In the laboratory, SiC (ceramic, hot pressed, grade SiC-B) shows a Young's modulus of 446 GPa.
According to lab measurements, Ag (polycrystal, drawn rod) has a Young's modulus of 79 GPa.
In the laboratory, BeO (ceramic, typical value, 773 K) shows a Young's modulus of 365 GPa.
According to lab measurements, Al has a Young's modulus of 77 GPa.
According to lab measurements, SiO2 (amorphous, 298 K) has a Young's modulus of 73 GPa.
In the laboratory, SiC (ceramic, 98% SiC with free Si, 2-5% porosity) shows a Young's modulus of 469 GPa.
According to lab measurements, C (amorphous, glassy carbon, density 1.5 g/cm3, 293 K) has a Young's modulus of 20 GPa.
In the laboratory, B2O3 (amorphous) shows a Young's modulus of 17 GPa.
According to lab measurements, Si3N4 (ceramic, hot-pressed, 1% MgO additive, Ceradyne 147A, 298 K) has a Young's modulus of 330 GPa.
According to lab measurements, Mg (P63/mmc, polycrystal, hcp, sand cast) has a Young's modulus of 44 GPa.
In the laboratory, Fe0.759Ga0.241 (along [100]) shows a Young's modulus of 27 GPa.
In the laboratory, Pb(Zn0.2933Nb0.5867Ti0.12)O3 (1/s11 at constant field, perpendicular to poling axis) shows a Young's modulus of 54 GPa.
In the laboratory, Ge (along [100], 298 K) shows a Young's modulus of 103 GPa.
In the laboratory, W0.747Mo0.253 (W-15 wt% Mo) shows a Young's modulus of 390 GPa.
According to lab measurements, SiC (ceramic, highly dense) has a Young's modulus of 440 GPa.
According to lab measurements, Nb2O5 (ceramic, hot pressed, approximate value, 1273 K) has a Young's modulus of 125 GPa.